Experiment gives CsNaCaTh(Si8O20) (tetragonal, along c, 573 K) a linear thermal expansion coefficient of 26 10⁻⁶/K.
Experiment gives Gd3Ga5O12 (Ia-3d, garnet) a linear thermal expansion coefficient of 8.3 10⁻⁶/K.
Experiments find that ZrSiO4 (I41/amd, zircon, along c, 293 to 1293 K) has a linear thermal expansion coefficient of 5.6 10⁻⁶/K.
Experiment gives Ga2O3 (β, along [001], 600 K) a linear thermal expansion coefficient of 4.8 10⁻⁶/K.
Experiment gives Pb (mean over range, 253 to 373 K) a linear thermal expansion coefficient of 29 10⁻⁶/K.
Experiments find that LiAlSiO4 (β-eucryptite, hexagonal, 293 to 973 K) has a linear thermal expansion coefficient of -8.6 10⁻⁶/K.
Experiment gives TiO2 (polycrystal, 293 to 873 K) a linear thermal expansion coefficient of 7.8 10⁻⁶/K.
Experiments find that Al2O3 (ceramic) has a linear thermal expansion coefficient of 8 10⁻⁶/K.
Experiment gives SiO2 (β2 tridymite, mean from 25 °C, range spans phase transitions, 298 to 436 K) a linear thermal expansion coefficient of 32 10⁻⁶/K.
Experiments find that Al2O3 (R-3c, α, 1273 K) has a linear thermal expansion coefficient of 9.6 10⁻⁶/K.
Experiments find that SiC (ceramic, insulating substrate material) has a linear thermal expansion coefficient of 3.7 10⁻⁶/K.
Experiments find that Ti5Si3 (hexagonal) has a linear thermal expansion coefficient of 11 10⁻⁶/K.
Experiment gives W (100 K) a linear thermal expansion coefficient of 2.8 10⁻⁶/K.
Experiments find that Gd3Ga5O12 (Nd-doped) has a linear thermal expansion coefficient of 9.5 10⁻⁶/K.
Experiment gives Ta (298 to 478 K) a linear thermal expansion coefficient of 6.7 10⁻⁶/K.
Experiment gives Al (Fm-3m, fcc, 273 to 373 K) a linear thermal expansion coefficient of 24 10⁻⁶/K.
Experiment gives CsI (cubic) a linear thermal expansion coefficient of 50 10⁻⁶/K.
Experiments find that CaO (573 to 973 K) has a linear thermal expansion coefficient of 14 10⁻⁶/K.
Experiment gives Mg0.8Fe0.2SiO3 (bronzite, along b, 298 to 1273 K) a linear thermal expansion coefficient of 14 10⁻⁶/K.
Experiments find that CaSO4(H2O)2 (gypsum, along principal axis 1, 313 K) has a linear thermal expansion coefficient of 1.6 10⁻⁶/K.
Experiments find that Ca(OH)2 (in the basal plane, 293 to 373 K) has a linear thermal expansion coefficient of 9.8 10⁻⁶/K.
Experiment gives MgO (293 K) a linear thermal expansion coefficient of 10 10⁻⁶/K.
Experiments find that SiC (ceramic, 97% dense, 293 to 773 K) has a linear thermal expansion coefficient of 4 10⁻⁶/K.
Experiments find that Ti3(Ge0.5Si0.5)C2 (323 to 1473 K) has a linear thermal expansion coefficient of 9.3 10⁻⁶/K.